Reported measurements

Q: What density has been measured for RuTe2 (Pa-3, pyrite)?
A: 9.066 g/cm³.

Task: give the experimental result for TlCr(SO4)2(H2O)12 (alum).
Answer: density 2.386 g/cm³